Values from experiment

Experiments find that Y2Fe14B (4c site, for Fe, 298 K) has a quadrupole splitting of 0.28 mm/s. Experiment gives Y2Fe14B (4e site, for Fe, 298 K) a quadrupole splitting of 0.24 mm/s. Experiments find that FeOOH (powder, goethite, natural, in sedimentary rock, possibly Al/Ti substituted, for Fe, 78 K) has a quadrupole splitting of 0.19 mm/s. Experiments find that CsSn2Br5 (for Sn, 80 K) has a quadrupole splitting of 0.82 mm/s. Experiment gives Sn3(PO4)2 (for Sn) a quadrupole splitting of 1.8 mm/s. Experiments find that Rb4Sn(HPO3)3 (for Sn) has a quadrupole splitting of 1.8 mm/s. Experiments find that TeCl4 (at liquid nitrogen temperature, for Te) has a quadrupole splitting of 5.4 mm/s. Experiments find that SrFe6Cr6O19 (2b site, paramagnetic, for Fe, 870 K) has a quadrupole splitting of 2.1 mm/s. Experiments find that Yb2O3 (171Yb, for Yb, 4.2 K) has a quadrupole splitting of 11 mm/s. Experiments find that Fe3(PO4)2(H2O)8 (vivianite, Fe3+ at M2; third natural sample, partly oxidised, for Fe, 298 K) has a quadrupole splitting of 0.65 mm/s. Experiments find that FeOOH (powder, goethite, microcrystalline sample, magnetic sextet, printed with negative sign, for Fe, 78 K) has a quadrupole splitting of 0.24 mm/s. Experiment gives Sn3(AsO4)2 (for Sn) a quadrupole splitting of 2 mm/s. Experiment gives Li2.29Ti2.83Fe0.13O7 (Pnma, ramsdellite, octahedral Fe(III), 55% subspectrum, for Fe) a quadrupole splitting of 0.45 mm/s. Experiment gives La2Fe14B (4c site, for Fe, 298 K) a quadrupole splitting of 0.09 mm/s. Experiment gives BaFe12O19 (bipyramidal Fe site, for Fe, 120 K) a quadrupole splitting of 1.9 mm/s. Experiments find that KFe4S3(NO)7 (Fe(II) site, three of four Fe, for Fe) has a quadrupole splitting of 0.89 mm/s.